Experimental results

Ca(Cr0.5Os0.5)O3 (perovskite, orthorhombic) by measurement -> unit cell a = 5.38 Å, b = 7.66 Å, c = 5.47 Å